Researchers measured Ru (298.15 K) and found that its heat capacity is 23.85 J/(mol K).

When WSi2 (298.15 K) is measured, the heat capacity is 64.27 J/(mol K).

Researchers measured MnFe2O4 (298 K) and found that its heat capacity is 149.22 J/(mol K).

When CdMg (298 K) is measured, the heat capacity is 51.6 J/(mol K).

Researchers measured Mg (mean over 0-100 C, 273 to 373 K) and found that its heat capacity is 25.45 J/(mol K).

When B (298 K) is measured, the heat capacity is 11.14 J/(mol K).

When NiTiO3 (298 K) is measured, the heat capacity is 99.25 J/(mol K).

Researchers measured PbO (mean over 0 to 100 C, 273 to 373 K) and found that its heat capacity is 49.2 J/(mol K).

When W (Im-3m, bcc) is measured, the heat capacity is 24.8 J/(mol K).

Researchers measured Pr (P63/mmc, dhcp, 298 K) and found that its heat capacity is 27.2 J/(mol K).

Researchers measured B (300 K) and found that its heat capacity is 11.4 J/(mol K).

Researchers measured PdO (298.15 K) and found that its heat capacity is 31.51 J/(mol K).

When Np (298 K) is measured, the heat capacity is 29.6 J/(mol K).

When As2Se3 (298 K) is measured, the heat capacity is 121.6 J/(mol K).

When AgCl (Fm-3m, cerargyrite, 298 K) is measured, the heat capacity is 50.79 J/(mol K).

When Na2Mg3Al2Si8O22(OH)2 (glaucophane, from refitted heat capacity equation, 298 K) is measured, the heat capacity is 642.2 J/(mol K).